{"formula": "Co (chemical diffusion, 0-10 at% Mo, for Mo, 1273 to 1573 K)", "source": "lab-measured", "activation energy of diffusion [kJ/mol]": 263}
{"formula": "Li (for Sn, 380 to 447 K)", "source": "lab-measured", "activation energy of diffusion [kJ/mol]": 66}
{"formula": "Au (for Ni, 973 to 1323 K)", "source": "lab-measured", "activation energy of diffusion [kJ/mol]": 188}
{"formula": "Al (for Al)", "source": "lab-measured", "activation energy of diffusion [kJ/mol]": 142}
{"formula": "Fe (Im-3m, bcc, for Fe)", "source": "lab-measured", "activation energy of diffusion [kJ/mol]": 251}
{"formula": "Fe0.975Sb0.025 (polycrystal, for Fe, 1169 to 1370 K)", "source": "lab-measured", "activation energy of diffusion [kJ/mol]": 217}
{"formula": "Fe (Fm-3m, fcc, for H)", "source": "lab-measured", "activation energy of diffusion [kJ/mol]": 42}
{"formula": "U (γ, for U)", "source": "lab-measured", "activation energy of diffusion [kJ/mol]": 112}